formula & method & unit cell \\
\hline
Cu2CoSnS4 (tetragonal) & experiment & a = 5.4 Å \\
CaAl3(PO4)2(OH)5(H2O) (R-3m, crandallite, hexagonal) & experiment & a = 7 Å, c = 16.19 Å \\
Ga20Ni11U4 (Ga21Ni10Ho4 type variant) & experiment & a = 20.73 Å, b = 4.12 Å, c = 15.34 Å \\
Re (P63/mmc, hcp) & experiment & a = 2.76 Å, c = 4.46 Å \\
MoTe2 (monoclinic high-temperature form, water quenched, slightly Te-deficient, MoTe2-x with x 0.01-0.1) & experiment & a = 6.33 Å, b = 3.47 Å, c = 13.86 Å \\
Ca2Al2O5(H2O)5 (R-3c, AFm) & experiment & a = 5.73 Å, c = 52.2 Å \\
Bi2Sr2CaCu2O8 (I4/mmm) & experiment & a = 3.84 Å \\
Mn7Si12 (Nowotny chimney ladder, tetragonal) & experiment & a = 5.52 Å \\
Al2Be3Si6O18 (P6/mcc, beryl) & experiment & a = 9.2 Å, c = 9.15 Å \\
Ca3N2 (Ia-3, powder, α, anti-α-Mn2O3 type) & experiment & a = 11.47 Å \\
K2SeO4 (P63/mmc, hexagonal, disordered, high-temperature phase) & experiment & a = 6.14 Å, c = 8.9 Å \\
CuEr5Pb3Se11 (orthorhombic) & experiment & b = 13.46 Å \\
MgTiO3 (R-3, powder, geikielite, 1163 K) & experiment & a = 5.1 Å, c = 14.05 Å \\
Rh2Al9 (Co2Al9 type) & experiment & a = 6.35 Å, b = 6.43 Å, c = 8.72 Å \\
HgBa2CuO4 (P4/mmm, Hg-1201) & experiment & c = 9.51 Å \\
K4Ni(NO2)6 (J2_1 or related cubic structure) & experiment & a = 10.51 Å \\
(NH4)Co(H2O)2Al2(PO4)3 (monoclinic) & experiment & a = 13.11 Å, b = 10.16 Å, c = 8.74 Å \\
TiN0.22 & experiment & a = 2.97 Å, c = 4.78 Å \\
KNbO3 (orthorhombic perovskite type) & experiment & a = 3.97 Å, b = 5.69 Å, c = 5.72 Å \\
PdSi (MnP type) & experiment & a = 5.6 Å, b = 6.13 Å, c = 3.38 Å \\
Zr2Zn (I4/mmm, MoSi2 type) & experiment & a = 3.3 Å, c = 11.26 Å \\
FeSi2 (tetragonal) & experiment & a = 2.69 Å, c = 5.14 Å \\
Cs4SnS4(H2O)3 (orthorhombic) & experiment & a = 11.67 Å, b = 15.67 Å, c = 17 Å \\
Cu0.071Cr0.944Fe1.985O4 (Fd-3m, powder, spinel, 298 K) & experiment & a = 8.39 Å \\
Ni2GaAs (hexagonal) & experiment & c = 4.96 Å \\
NaBeSi3O7(OH) (eudidymite) & experiment & a = 12.64 Å, b = 7.38 Å, c = 14.02 Å \\
CePt0.9Ga3.1 (I4/mmm, BaAl4 type) & experiment & a = 4.31 Å, c = 10.52 Å \\
TlBa2Ca2Cu3O9 (Tl-1223, self-flux grown, nominal oxygen content) & experiment & c = 15.9 Å \\
RuS2 (Pa-3, C2 (pyrite type)) & experiment & a = 5.57 Å \\
BiFeO3 (R3c, rhombohedrally distorted perovskite, bulk, hexagonal axes) & experiment & a = 5.58 Å, c = 13.87 Å \\
SiO2 (high tridymite, hexagonal, 473 K) & experiment & a = 5.06 Å, c = 8.25 Å \\
TiCu (P4/nmm, γ, B11) & experiment & a = 3.12 Å, c = 5.9 Å \\